As measured, Cu0.8305Mn0.1695 (290 K) is found to have a Young's modulus of 119.1 GPa. As measured, Cr (film, evaporated film, nanoindentation) is found to have a Young's modulus of 280 GPa.